Experimental results

Q: What work function has been measured for Si (polycrystal)?
A: 4.85 eV.

Task: give the experimental result for C (monolayer, graphene, pristine, approximate).
Answer: work function 4.5 eV